| Crystal | Band-gap energy (eV) |
|---|---|
| nickel niobate (NiNb2O6) | 2.2 |
| sodium tantalate (NaTaO3) | 4.0 |